Reported measurements

composition, source, refractive index
"CaFeSi2O6 (at 589 nm, hedenbergite, middle principal value)", lab-measured, 1.745
"Li3PO4 (at 589 nm, middle principal value)", lab-measured, 1.555
InSb (at 632.8 nm), lab-measured, 4.25
"Si3N4 (amorphous, film, at 633 nm)", lab-measured, 2.1
"Na6MgB24O40(H2O)22 (P21/m, at 589 nm, rivadavite, middle principal value)", lab-measured, 1.481
"Ca5(PO4)3Cl (at 589 nm, chlorapatite, monoclinic, natural mineral, minor F and OH, least principal value)", lab-measured, 1.665
"MnSiO3 (at 589 nm, rhodonite, middle principal value)", lab-measured, 1.74
"NaTh2(PO4)3 (Cc, white light, middle principal value, 297 K)", lab-measured, 1.73
KI (Tl-doped scintillator), lab-measured, 1.71
"NaAl(SO4)2(H2O)11 (at 589 nm, mendozite, least principal value)", lab-measured, 1.449
"Al (at 638 nm, in ultra-high vacuum)", lab-measured, 1.6
Ni(NH3)4(NO2)2 (middle principal value), lab-measured, 1.598